Measured properties

Ti (873 K) by measurement -> Young's modulus 71.589 GPa